Laboratory data

formula, source, linear thermal expansion coefficient [10⁻⁶/K]
"Mg (in the basal plane, 350 K)", lab-measured, 27
"Al2O3 (ceramic, 96% purity)", lab-measured, 7
Se (350 K), lab-measured, 48
"ZrSiO4 (ceramic, substantially pure body, 298 to 873 K)", lab-measured, 4.3
"BeAl2O4 (chrysoberyl (alexandrite), Cr-doped laser crystal)", lab-measured, 6.3
"Au (film, electrodeposited, conventional bath, 373 K)", lab-measured, 14.3
Nb (573 K), lab-measured, 7.31
"Mg (polycrystal, recommended, averaged from single-crystal data, 293 K)", lab-measured, 24.8
"Cd (along c, 293 K)", lab-measured, 54.3
"In (average over axes, 293 K)", lab-measured, 32.1
"Si (polycrystal, annealed polysilicon)", lab-measured, 2.8
"BaSn(BO3)2 (R-3, ceramic, dolomite type)", lab-measured, 5.4
"(ZrO2)0.97(Y2O3)0.03 (ceramic, tetragonal, 293 to 1273 K)", lab-measured, 10
"YAlO3 (perovskite, along a)", lab-measured, 7.7
"Ce0.95Sr0.05O1.95 (Fm-3m, fluorite, 298 to 1173 K)", lab-measured, 11.62
"ZrV2O7 (Pa-3, ceramic, cubic, mean across superstructure-to-normal cubic transition, 298 to 423 K)", lab-measured, 39.1